Reported measurements

formula	thermal conductivity (measured) [W/(cm K)]
KGd(WO4)2 (Nd-doped laser crystal)	0.03
KBr0.49Cl0.51 (9.4 K)	0.201
TaB2	0.11
In0.7Ga0.3Sb (n-type, 300 K)	0.048
Al2O3 (sapphire, maximum of kappa versus temperature, 30 to 40 K)	60
Al2O3 (R-3c, ceramic, corundum, sintered)	0.19
Si3N4 (ceramic, 298 K)	0.12
Na0.804WO3 (first run, along [100], 680 K)	0.218
Pt (Fm-3m, fcc, 300 K)	0.72
Ni0.3Zn0.7Fe2O4 (ceramic, large grained, density 5.1 g/cm3, in vacuum, 100 K)	0.0287
CdTe (F-43m, zincblende, 300 K)	0.07
ThC (Fm-3m, rock-salt, up to 1270 K)	0.28
MgAl2O4 (spinel, natural ruby spinel, Cr and Fe impurities, 199.76 K)	0.375
MgO (311.7 K)	0.485
Ru (polycrystal, 373.2 K)	1.15
Pt (76 K)	0.835
SiC (P63mc, 6H, high purity, 150 K)	15
Si3N4 (amorphous, film, LPCVD, 3000 nm thick)	0.032
UO2 (Fm-3m, fluorite, 523 K)	0.053
Ge (Fd-3m, diamond, 200 K)	0.95
InAs (n-type, 300 K)	0.27
NaCl (440 K)	0.0439
TiN (ceramic, 88% dense, nitrogen-deficient, 783.2 K)	0.266
InSb (sample resistivity 0.0005 ohm cm)	0.17